Researchers measured Li4BN3H10 (I213, body-centred cubic, 298 K) and found that its unit cell is a = 10.673 Å.
When ZnTe (diamond-like) is measured, the unit cell is a = 6.087 Å.
When Fe0.5Cr1.5O3 (R-3c, D5_1) is measured, the unit cell is a = 4.98 Å, c = 13.65 Å.
When Tm2WO2.93N2.05 (Fm-3m, powder, defect fluorite) is measured, the unit cell is a = 5.178 Å.
When ThNiIn (P-62m, Fe2P type, along c) is measured, the unit cell is c = 4.117 Å.
When (Mg0.1Hf0.9)1.05Nb(PO4)3 (R-3c, NASICON type) is measured, the unit cell is a = 8.734 Å.
When La0.6Ca0.3MnO3 (orthorhombic perovskite, 298 K) is measured, the unit cell is a = 5.454 Å, b = 5.466 Å, c = 7.692 Å.
When ZrTe5 is measured, the unit cell is a = 3.974 Å, b = 14.492 Å, c = 13.73 Å.
When Tl2Ba2CaCu2O8 (Tl-2212) is measured, the unit cell is a = 3.853 Å, c = 29.342 Å.
When TiP2O7 (Pa-3, cubic) is measured, the unit cell is a = 23.592 Å.
When Nb2Pd3Se8 (orthorhombic) is measured, the unit cell is a = 15.074 Å, b = 10.573 Å, c = 3.547 Å.
Researchers measured LiTaO3 (R-3c, paraelectric, 940 K) and found that its unit cell is a = 5.22 Å, c = 13.763 Å.